Values from experiment

When (Li0.84Fe0.16)OHFe0.98Se (onset) is measured, the superconducting temperature is 41 K.

Researchers measured Bi2Sr2CaCu2O8 (film, 2212, zero resistance) and found that its superconducting temperature is 80 K.

Researchers measured LiTi2O4 and found that its superconducting temperature is 13.7 K.

When InNb3 (Pm-3n, A15, synthesised at high pressure and temperature) is measured, the superconducting temperature is 9.2 K.